Reported measurements

When V (3p, for V) is measured, the core-level binding energy is 37.1 eV.
When In (4d3/2, relative to Fermi level, for In) is measured, the core-level binding energy is 17.6 eV.
Researchers measured ReO3 (4f7/2, for Re) and found that its core-level binding energy is 44.3 eV.
When BiFeO3 (Bi 4f5/2, lightly Gd-doped sample, for Bi) is measured, the core-level binding energy is 163.8 eV.
Researchers measured Si (Si 2p, for Si) and found that its core-level binding energy is 99.8 eV.
Researchers measured Na2SeO4 (Se 3p3/2, for Se) and found that its core-level binding energy is 165.8 eV.
Researchers measured LiPF6 (F 1s, for F) and found that its core-level binding energy is 688 eV.
When TaC (4f7/2, for Ta) is measured, the core-level binding energy is 23.49 eV.
Researchers measured Ni(OH)2 (2p1/2, for Ni) and found that its core-level binding energy is 874.1 eV.
Researchers measured CeO2 (O 1s, lattice oxygen, catalyst samples with oxygen vacancies, for O) and found that its core-level binding energy is 529.2 eV.
When NaI (4d5/2, relative to conduction band bottom, for I) is measured, the core-level binding energy is 50.7 eV.
When CuCl2 (2p3/2, for Cu) is measured, the core-level binding energy is 935.2 eV.